Measured properties

[experimental] Gd5Si2Ge2 (polycrystal): magnetic order = ferromagnetic
[experimental] YCrO3 (orthorhombic, canted): magnetic order = antiferromagnetic
[experimental] SrFeO3 (cubic perovskite, helical): magnetic order = antiferromagnetic
[experimental] HoPd2Si (Pnma, Fe3C type): magnetic order = ferromagnetic